Ag2PbSiS4 exhibits a bandgap of around 1.87 eV.

TlS is a semiconductor with a bandgap of about 0.9 eV.